TiAl | experimental | thermal conductivity 26.4 W/(m K)
Sn (white, tetragonal, 293 K) | experimental | thermal conductivity 63 W/(m K)
HfO2 (monoclinic, 978 K) | experimental | thermal conductivity 1.59 W/(m K)
KI (typical, depends on purity and specimen size, 0.8 K) | experimental | thermal conductivity 50 W/(m K)
Ag3Pb100In3Te106 (total, minimum over the measured temperature range (about 300-873 K)) | experimental | thermal conductivity 1.1 W/(m K)
Co (298 K) | experimental | thermal conductivity 101.7 W/(m K)
MgO (typical value, 873.2 K) | experimental | thermal conductivity 11.8 W/(m K)
Si (273 K) | experimental | thermal conductivity 167 W/(m K)
Ca3NbGa3Si2O14 | experimental | thermal conductivity 1.8 W/(m K)
SiC (ceramic, pressureless sintered, 1273 K) | experimental | thermal conductivity 45 W/(m K)
InP (300 K) | experimental | thermal conductivity 80 W/(m K)
MgO (ceramic, 773 K) | experimental | thermal conductivity 16 W/(m K)